By experiment, one obtains for Y2(MoO4)3 (tetragonal) a density of 4.8 g/cm³.
By experiment, one obtains for Co (approximate average value, 277 K) a density of 8.9 g/cm³.
Measurements on Ti0.7V0.3C0.4H0.84 (fcc) yield a density of 4.6 g/cm³.
Measurements on As (near STP) yield a density of 5.8 g/cm³.
By experiment, one obtains for Na8Al6Si6O24(SO4)(H2O) (noselite) a density of 2.3 g/cm³.
Measurements on P (δ) yield a density of 2.7 g/cm³.
By experiment, one obtains for BiAsO4 (P21/c, rooseveltite) a density of 7 g/cm³.
By experiment, one obtains for Sr2Sn (Pnma, NiSiTi type) a density of 4.3 g/cm³.
By experiment, one obtains for KAlSi3O8 (orthoclase, approximate, 298 K) a density of 2.6 g/cm³.
Measurements on Al2O3 (ceramic, 99% alumina) yield a density of 4 g/cm³.
By experiment, one obtains for CaVO3 (perovskite type) a density of 4.3 g/cm³.
Measurements on Fe (Armco iron, commercial purity, 300 K) yield a density of 7.9 g/cm³.